UAl2 (Fd-3m, cubic Laves phase (MgCu2 type)) by measurement -> Curie-Weiss temperature -250 K
TbPd2Si (Pnma, Fe3C type) by measurement -> Curie-Weiss temperature 16 K
PrCu4Al8 (I4/mmm, ThMn12 type) by measurement -> Curie-Weiss temperature -15 K
(Ru0.25Rh0.75)0.99Fe0.01 (fcc, dilute Fe moments in Ru-Rh host) by measurement -> Curie-Weiss temperature -17 K
Gd2(SO4)3(H2O)8 (Curie-Weiss fit to paramagnetic susceptibility) by measurement -> Curie-Weiss temperature -0 K
HoCu6Al6 (I4/mmm, ThMn12 type) by measurement -> Curie-Weiss temperature -11 K
NdRhIn5 (tetragonal, along [001]) by measurement -> Curie-Weiss temperature 5.6 K
Ni(NO3)2(H2O)2 by measurement -> Curie-Weiss temperature 2.5 K
CsO3 (RbO3 type, Curie-Weiss above 50 K) by measurement -> Curie-Weiss temperature -10 K
Ti2O2.3F1.7 (P42/mnm, rutile) by measurement -> Curie-Weiss temperature -77 K
Mn2O3 by measurement -> Curie-Weiss temperature -188 K
EuS0.989Br0.011 (Fm-3m, rock-salt) by measurement -> Curie-Weiss temperature 53 K
CeFe2Al9.7Si0.3 (Cmcm, polycrystal, YbFe2Al10 type, modified Curie-Weiss fit above 100 K; small CeAl0.9Si1.1 impurity) by measurement -> Curie-Weiss temperature -112 K
(Rh0.85Ru0.15)0.995Fe0.005 (from excess susceptibility of dilute Fe) by measurement -> Curie-Weiss temperature -10 K
TbSb (Fm-3m, NaCl type) by measurement -> Curie-Weiss temperature -14 K
UGa2 (hexagonal, simple Curie-Weiss fit, along a) by measurement -> Curie-Weiss temperature 127 K